[measured] Si (amorphous, approximate value; a-Si containing hydrogen, Tauc plot): optical gap = 1.7 eV
[measured] Ag2In2SiSe6 (300 K): optical gap = 1.68 eV
[measured] NaCl: optical gap = 7.3 eV